Laboratory data

Experiments find that BaBr2 (298 K) has a standard entropy of 146 J/(mol K).

Experiments find that Sr2SiO4 (298 K) has a standard entropy of 153.1 J/(mol K).

Experiment gives Na3AlF6 (α (cryolite), 298.15 K) a standard entropy of 238.5 J/(mol K).

Experiment gives GeO (298 K) a standard entropy of 50.2 J/(mol K).

Experiment gives NiTe1.1 (relative to 0 K, zero-point entropy excluded, 298.15 K) a standard entropy of 84.06 J/(mol K).

Experiment gives SbOCl (monoclinic, 298 K) a standard entropy of 107.5 J/(mol K).

Experiment gives Bi3TaO7 (298.15 K) a standard entropy of 304.3 J/(mol K).

Experiments find that ZrO2 (monoclinic, 298 K) has a standard entropy of 50.5 J/(mol K).

Experiments find that NiO (298 K) has a standard entropy of 38.02 J/(mol K).

Experiments find that NbF5 (298 K) has a standard entropy of 160.3 J/(mol K).

Experiment gives N2O5 (solid, 298 K) a standard entropy of 178 J/(mol K).

Experiment gives BeS (cubic, 298 K) a standard entropy of 33.5 J/(mol K).

Experiments find that Tl6SeI4 (298 K) has a standard entropy of 671 J/(mol K).

Experiments find that CuSO4(H2O)3 (298 K) has a standard entropy of 221.3 J/(mol K).

Experiments find that GaAs (298 K) has a standard entropy of 64.26 J/(mol K).

Experiments find that GeI4 (298 K) has a standard entropy of 271.1 J/(mol K).

Experiments find that CaBr2 (298 K) has a standard entropy of 130 J/(mol K).

Experiment gives CsNO3 (298.15 K) a standard entropy of 153.72 J/(mol K).

Experiments find that Sr(IO3)2(H2O)1 (298 K) has a standard entropy of 276 J/(mol K).

Experiment gives Cu3TlTe2 (298 K) a standard entropy of 263 J/(mol K).

Experiments find that Tm2O3 (cubic, 298 K) has a standard entropy of 139 J/(mol K).

Experiments find that Zr (α, 298 K) has a standard entropy of 39 J/(mol K).

Experiment gives SiO2 (α-quartz, 298 K) a standard entropy of 41.8 J/(mol K).

Experiments find that Pb2SiO4 (298 K) has a standard entropy of 188.8 J/(mol K).

Experiments find that UO2 (298 K) has a standard entropy of 77 J/(mol K).

Experiment gives KAl2AlSi3O10(OH)2 (muscovite, 298 K) a standard entropy of 293.16 J/(mol K).

Experiment gives AlI3 (298 K) a standard entropy of 200 J/(mol K).

Experiments find that SiO2 (cristobalite, 298 K) has a standard entropy of 43.26 J/(mol K).

Experiment gives CaCrO4 (298 K) a standard entropy of 133.9 J/(mol K).

Experiment gives Na2B4O7 (298 K) a standard entropy of 190 J/(mol K).

Experiment gives CrF2 (298 K) a standard entropy of 83.7 J/(mol K).

Experiments find that CaCO3 (Pnma, aragonite) has a standard entropy of 88.7 J/(mol K).